## ZnO (film, 1.5e+18 carriers per cm³, undoped, spray-deposited, annealed in H2 at 340 C)
Experimental results
electron mobility: 28 cm²/(V s)

## ZnO (1e+14 carriers per cm³, approximate, weakly n-type, Li about 3e16 cm-3, 298 K)
Experimental results
electron mobility: 150 cm²/(V s)

## SiC (P63mc, 4H, varies with doping density, in the basal plane, 300 K)
Experimental results
electron mobility: 800 cm²/(V s)

## SiC (P63mc, 1e+16 carriers per cm³, 4H, carriers is donor doping density, in the basal plane)
Experimental results
electron mobility: 800 cm²/(V s)